Experimental results

As measured, BaCdGeSe4 (orthorhombic, from X-ray cell) is found to have a density of 5.051 g/cm³.
As measured, Tl (α, 293 K) is found to have a density of 11.85 g/cm³.
As measured, Mo3B2 (X-ray density from lattice constants) is found to have a density of 9.08 g/cm³.
NiS was studied experimentally, and its density equals 5.45 g/cm³.
As measured, Fe80B20 (amorphous) is found to have a density of 7.39 g/cm³.
As measured, Ta (Im-3m, bcc) is found to have a density of 16.634 g/cm³.
Nb2InC was studied experimentally, and its density equals 8.3 g/cm³.
RbI (Fm-3m, rock salt, 295 K) was studied experimentally, and its density equals 3.551 g/cm³.